[measured] BaSn(BO3)2 (R-3, ceramic, dolomite type): linear thermal expansion coefficient = 5.4 10⁻⁶/K
[measured] MgAl2O4 (Fd-3m, spinel, mean, within about 25-1000 C): linear thermal expansion coefficient = 9.1 10⁻⁶/K